The bandgap in Tl2SiSe3 amounts to about 2.1 eV. Another example is Tl4SiS4, with a bandgap of about 2.2 eV.